Values from experiment

Task: give the experimental result for Nd2Fe17N2.3 (R-3m, Th2Zn17 type).
Answer: unit cell a = 8.76 Å, c = 12.63 Å

Task: give the experimental result for KTaO3 (cubic).
Answer: unit cell a = 3.99 Å

Task: give the experimental result for Co2FeGa (Heusler).
Answer: unit cell a = 5.74 Å

Q: What unit cell has been measured for LuAg4 (I4/m, powder, MoNi4 type (D1a))?
A: a = 6.67 Å, c = 4.16 Å.

Q: What unit cell has been measured for U3O7 (β, tetragonal)?
A: a = 5.37 Å.

Task: give the experimental result for Se (trigonal).
Answer: unit cell a = 4.37 Å, c = 4.95 Å

Q: What unit cell has been measured for SrLaAlO4 (film, 10 nm strained film on SrTiO3)?
A: c = 12.55 Å.

Task: give the experimental result for Mg2Al3(AlSi5O18) (indialite, beryl type, hexagonal).
Answer: unit cell a = 9.77 Å, c = 9.35 Å